Table 3. Band gap of some solids
Material	E_g (eV)
Cu3YS3	1.78
YNi5	0